Measurements on FeCr2O4 (Fd-3m, chromite, octahedral site, for Cr-O) yield a bond length of 1.99 Å.
By experiment, one obtains for Pb (at the melting point, for Pb-Pb, 601 K) a bond length of 3.54 Å.